Measured properties

## Ta2O5
Lab-measured results
melting point: 1872 °C

## CeCl3(H2O)6
Lab-measured results
melting point: 94 °C

## CoO
Lab-measured results
melting point: 1800 °C

## Tm2O3 (cubic)
Lab-measured results
melting point: 2425 °C

## SmF2
Lab-measured results
melting point: 1377 °C

## V (bcc)
Lab-measured results
melting point: 1915 °C

## (SiH3)3N
Lab-measured results
melting point: -105.7 °C

## BaSO4
Lab-measured results
melting point: 1580 °C